Experimental results

- SmFeAsO0.9F0.1 (P4/nmm, polycrystal, LaOFeAs structure, nominal composition, actual F content lower): unit cell (measured) a = 3.915 Å, c = 8.428 Å
- (NH4)3Rh(NO2)6: unit cell (measured) a = 10.91 Å
- LaN (Fm-3m, rock-salt): unit cell (measured) a = 5.28 Å
- Ce4B2N5 (monoclinic): unit cell (measured) a = 12.382 Å, b = 3.573 Å, c = 9.052 Å
- Mn2SiO4 (tephroite): unit cell (measured) a = 6.22 Å, b = 4.86 Å, c = 10.62 Å
- CuMgSb (C1): unit cell (measured) a = 6.15 Å
- GdPt3 (Fd-3m, C15, arc-melted alloy of nominal RE:Pt 1:3): unit cell (measured) a = 7.577 Å
- Fe1.18Ti1.82O5 (pseudobrookite): unit cell (measured) a = 9.801 Å, b = 10.031 Å, c = 3.745 Å
- HoNi2B2C (I4/mmm, 298 K): unit cell (measured) c = 10.56 Å
- CeVO3 (perovskite, cubic or pseudocubic cell): unit cell (measured) a = 3.9 Å
- SrPbO3 (orthorhombic perovskite type): unit cell (measured) a = 5.864 Å, b = 5.949 Å, c = 8.336 Å
- Li2In2SiSe6 (monoclinic): unit cell (measured) a = 12.621 Å, b = 7.379 Å, c = 12.58 Å
- LaGa0.62Sn0.32Sb2 (LaSn0.75Sb2 type): unit cell (measured) a = 4.375 Å, b = 23.009 Å, c = 4.418 Å
- LiYF4 (I41/a, scheelite): unit cell (measured) a = 5.155 Å
- WB (I41/amd, Bg): unit cell (measured) a = 3.13 Å, c = 16.96 Å
- LiMn1.5Mg0.5O4 (P4332, powder, cation-ordered spinel, nominal composition): unit cell (measured) a = 8.187 Å